Reported measurements

By experiment, one obtains for Bi3Nb1.2Ti0.8O9 (approximate) a ferroelectric Curie temperature of 900 °C.
Measurements on Bi0.33Ba0.2Pb0.47Fe0.33Zr0.2Ti0.47O3 (ceramic, perovskite, rhombohedral and tetragonal phases coexist) yield a ferroelectric Curie temperature of 270 °C.
By experiment, one obtains for Bi0.73Ba0.27Fe0.69Ti0.29Zn0.02O3 (ceramic, perovskite, coarse-grained, doped with 0.17 wt% MnO2) a ferroelectric Curie temperature of 510 °C.
Measurements on LiNbO3 (trigonal) yield a ferroelectric Curie temperature of 1210 °C.
By experiment, one obtains for LiNbO3 a ferroelectric Curie temperature of 1160 °C.
Measurements on Ba0.75Sr0.25TiO3 (ceramic) yield a ferroelectric Curie temperature of 55 °C.
By experiment, one obtains for Ba0.8Sr0.2TiO3 a ferroelectric Curie temperature of 59 °C.
Measurements on (PbMg0.3333Nb0.6667O3)0.68(PbTiO3)0.32 yield a ferroelectric Curie temperature of 166 °C.
Measurements on (Eu0.2Gd0.8)2(MoO4)3 yield a ferroelectric Curie temperature of 160 °C.
By experiment, one obtains for KNbO3 (cubic-tetragonal transition) a ferroelectric Curie temperature of 425 °C.
Measurements on BaTiO3 (perovskite, cubic Pm-3m to tetragonal P4mm) yield a ferroelectric Curie temperature of 130 °C.
Measurements on Ba0.85Ca0.15Ti0.9Zr0.1O3 (rhombohedral-tetragonal coexistence, with 0.8 wt% Ba(Cu0.5W0.5)O3 added) yield a ferroelectric Curie temperature of 78 °C.